{"formula": "Mg1.84Fe0.16SiO4 (olivine, 298 K)", "source": "experimental", "elastic constant C12 [GPa]": 59}
{"formula": "ZnO (Li-doped, high resistivity, 800 C annealed)", "source": "experimental", "elastic constant C12 [GPa]": 120}
{"formula": "Sn (I41/amd, β-Sn (white), 300 K)", "source": "experimental", "elastic constant C12 [GPa]": 59}
{"formula": "H2O (hexagonal ice)", "source": "experimental", "elastic constant C12 [GPa]": 7.1}
{"formula": "Si (cubic)", "source": "experimental", "elastic constant C12 [GPa]": 65}
{"formula": "BaTiO3 (tetragonal, constant electric field)", "source": "experimental", "elastic constant C12 [GPa]": 128}
{"formula": "(Mg0.85Fe0.11)2SiH0.16O4 (Fd-3m, hydrous ringwoodite (γ), hydrous, 1.0 wt% H2O, fit extrapolated to zero pressure, 298 K)", "source": "experimental", "elastic constant C12 [GPa]": 116}
{"formula": "NaI (Fm-3m, NaCl structure, adiabatic, 298 K)", "source": "experimental", "elastic constant C12 [GPa]": 8.8}
{"formula": "Be (hexagonal, 293 K)", "source": "experimental", "elastic constant C12 [GPa]": 27}
{"formula": "Bi2Mn4O10 (mullite-type, 298 K)", "source": "experimental", "elastic constant C12 [GPa]": 134}
{"formula": "CaCO3 (R-3c, calcite, 498 K)", "source": "experimental", "elastic constant C12 [GPa]": 49}
{"formula": "Cu (fcc)", "source": "experimental", "elastic constant C12 [GPa]": 122}
{"formula": "GaSb (298 K)", "source": "experimental", "elastic constant C12 [GPa]": 40}
{"formula": "LiNbO3 (constant electric field)", "source": "experimental", "elastic constant C12 [GPa]": 56}
{"formula": "NH4Br (solid, 240 K)", "source": "experimental", "elastic constant C12 [GPa]": 6.7}
{"formula": "Cu0.9897Ge0.0103", "source": "experimental", "elastic constant C12 [GPa]": 120}